Laboratory data

- Mn (complex cubic): magnetic order (experimental) antiferromagnetic
- Sr2FeO3F (K2NiF4 type): magnetic order (experimental) antiferromagnetic
- Mn (monolayer, monolayer on W(110)): magnetic order (experimental) antiferromagnetic
- MnNiSb: magnetic order (experimental) ferromagnetic
- YCu3Mn4O12 (Im-3, distorted perovskite, NaMn7O12 type): magnetic order (experimental) ferrimagnetic
- TmTe (Fm-3m, NaCl structure): magnetic order (experimental) antiferromagnetic
- Mn5Ge2 (ξ): magnetic order (experimental) antiferromagnetic
- UCu2Ge2: magnetic order (experimental) ferromagnetic
- SrLaMnTiO6 (rhombohedrally distorted perovskite): magnetic order (experimental) ferromagnetic
- ErOOH: magnetic order (experimental) antiferromagnetic
- La0.667Ca0.333MnO3 (film): magnetic order (experimental) ferromagnetic
- KRbAgF4 (2D ferromagnetic coupling): magnetic order (experimental) ferromagnetic
- FeBr2: magnetic order (experimental) antiferromagnetic
- NiO (rhombohedrally distorted cubic): magnetic order (experimental) antiferromagnetic
- Cs3C60 (bcc): magnetic order (experimental) antiferromagnetic
- LiFe2F6 (trirutile): magnetic order (experimental) antiferromagnetic
- Sr2NiTeO6 (C2/m, powder, monoclinic double perovskite, nanocrystalline, 77 nm crystallites): magnetic order (experimental) antiferromagnetic
- EuFe2As2 (ThCr2Si2 type, both iron and europium moments): magnetic order (experimental) antiferromagnetic
- TlMnF4(H2O) (1.3 K): magnetic order (experimental) antiferromagnetic
- BiFeO3 (R3c, rhombohedrally distorted perovskite, with weak ferromagnetism from spin canting): magnetic order (experimental) antiferromagnetic
- CeRhAl4Si2 (commensurate, Q = (0,0,1/2), below second transition): magnetic order (experimental) antiferromagnetic
- ZrZn2 (Laves phase, weak itinerant ferromagnet): magnetic order (experimental) ferromagnetic
- Co0.3Fe0.7Si: magnetic order (experimental) ferromagnetic
- Ni3Mn (atomically ordered state; not ferromagnetic when disordered): magnetic order (experimental) ferromagnetic